Measured properties

## Mo (metal without SiO2 addition)
Measured results
superconducting temperature: 0.9 K

## La1.8Sr0.2CuO4 (film, K2NiF4 type, epitaxial on (100) SrTiO3, postannealed in air at 900 C, onset near 34 K)
Measured results
superconducting temperature: 25 K

## Rb2.5Ba0.5C60 (Fm-3m, fcc)
Measured results
superconducting temperature: 24 K

## Nb0.05Ta0.95
Measured results
superconducting temperature: 4.45 K

## Tc0.40W0.60
Measured results
superconducting temperature: 7.18 K

## Mo22Re22Ru28Pd10Pt18 (P63/mmc, hcp)
Measured results
superconducting temperature: 1.64 K

## LaC1.35 (I-43d, sesquicarbide, Pu2C3 type, not a bulk superconductor by specific heat)
Measured results
superconducting temperature: 11 K

## Nb3Bi (Pm-3n, β-W type, phase formed at 32 kbar and 900 °C)
Measured results
superconducting temperature: 3.05 K

## URhGe (approximate, low magnetic field)
Measured results
superconducting temperature: 0.25 K

## TlCa2Ba2Cu3O9 (1223)
Measured results
superconducting temperature: 120 K

## LaFeSiH (ZrCuSiAs type)
Measured results
superconducting temperature: 11 K

## La1.8Sr0.2CuO4 (polycrystal, approximate)
Measured results
superconducting temperature: 32 K

## HgBa2Ca2Cu3O8 (excess oxygen)
Measured results
superconducting temperature: 133 K

## Bi2Sr2CaCu2O8 (film, inflection point, oxygen-enriched (O8+delta), 400 nm film)
Measured results
superconducting temperature: 86 K

## CeIrIn5 (resistive transition, far above the specific-heat transition)
Measured results
superconducting temperature: 1.3 K

## Cr3Ru (Pm-3n, β-W type)
Measured results
superconducting temperature: 3.3 K

## Tl0.4LaSrCu1.6O5 (P4/mmm, ceramic, TlBa2CuO5 type, onset, nominal composition, minor second phase)
Measured results
superconducting temperature: 38 K

## Pt2Y (C15)
Measured results
superconducting temperature: 1.57 K

## HgBa2CaCu2O6.5 (nominal oxygen content)
Measured results
superconducting temperature: 123 K

## Bi1.7Pb0.3Sr2Ca2Cu3O10 (Bi-2223)
Measured results
superconducting temperature: 116 K

## Sn (film, ultrathin film between insulating layers, cryogenically quenched)
Measured results
superconducting temperature: 6 K

## HfV2 (Fd-3m, C15 Laves, unirradiated)
Measured results
superconducting temperature: 9.4 K

## Nb3Ge (Pm-3n, A15, maximum observed)
Measured results
superconducting temperature: 23.2 K

## GdBa2Cu3O6.65 (slowly cooled from 800 C)
Measured results
superconducting temperature: 52 K